By experiment, one obtains for Be4Si2O7(OH)2 (bertrandite) a unit cell of a = 8.73 Å, b = 15.31 Å, c = 4.56 Å.

By experiment, one obtains for Nd3Ga5O12 (garnet) a unit cell of a = 12.54 Å.

By experiment, one obtains for Zr0.1Ce0.9O2 (cubic, hydrothermally treated at 1400 C) a unit cell of a = 5.385 Å.

Measurements on RbFeF4 (β, tetragonal, high-temperature phase) yield a unit cell of a = 3.85 Å, c = 6.29 Å.

Measurements on MgTiO3 (R-3, powder, geikielite, 1163 K) yield a unit cell of a = 5.098 Å, c = 14.054 Å.

By experiment, one obtains for RhSbO4 (P42/mnm, rutile type) a unit cell of a = 4.61 Å, c = 3.106 Å.

By experiment, one obtains for Cr2Ti (P63/mmc, MgZn2 type (C14), high-temperature phase) a unit cell of a = 4.932 Å, c = 7.961 Å.

By experiment, one obtains for La0.7Nd0.3Fe11.5Si1.5 (Fm-3c, NaZn13 type) a unit cell of a = 11.45 Å.

By experiment, one obtains for Nd2O3 (Ia-3, D5_3 (bixbyite type)) a unit cell of a = 11.07 Å.

Measurements on CaMn3FeSi5O15 (ferrorhodonite, natural sample, slightly off ideal composition) yield a unit cell of a = 6.677 Å, b = 7.675 Å, c = 11.803 Å.

Measurements on FeTe2 (C18) yield a unit cell of a = 5.26 Å, b = 6.268 Å, c = 3.876 Å.

Measurements on Ba(Zn0.5U0.5)O3 ((NH4)3FeF6 type) yield a unit cell of a = 8.397 Å.

Measurements on Pb(UO2)(TeO3)2 (moctezumite) yield a unit cell of a = 7.813 Å, b = 7.061 Å, c = 13.775 Å.

Measurements on NaAlSiO4 (high-temperature carnegieite, cubic high-temperature polymorph, measured hot) yield a unit cell of a = 7.3 Å.

By experiment, one obtains for Y5Si3 (P63/mcm, D8_8) a unit cell of a = 8.4 Å, c = 6.3 Å.

Measurements on Cu0.83Si0.17 (δ, tetragonal) yield a unit cell of a = 8.815 Å, c = 7.903 Å.